Experimental results

ZrO2 (film, deposited on 130 C substrate) by measurement -> refractive index 1.88
TiO2 (at 589 nm, brookite, average for natural mineral, middle principal value) by measurement -> refractive index 2.584
H2O (ice, visible light) by measurement -> refractive index 1.31
CoS2 (Pa-3, at 496 nm, pyrite type) by measurement -> refractive index 2.5
Al (film, at 7000 nm, unannealed film, 89% dense, 78 K) by measurement -> refractive index 9.1
KH2PO4 (at 500 nm, in the basal plane) by measurement -> refractive index 1.514
CaCO3 (R-3c, at 589 nm, calcite, mean refractive index) by measurement -> refractive index 1.6
MgTh(NO3)6(H2O)8 (at 589 nm, greatest principal value) by measurement -> refractive index 1.526
InAs (film, at 3800 nm) by measurement -> refractive index 3.4
Ba2NaNb5O15 (at 457.9 nm, orthorhombic, middle principal value, 298 K) by measurement -> refractive index 2.4266
CaHPO4(H2O)2 (at 589 nm, greatest principal value) by measurement -> refractive index 1.5576
Mg4(Si2O5)3(OH)2(H2O)6 (at 589 nm, sepiolite, anisotropic crystal) by measurement -> refractive index 1.52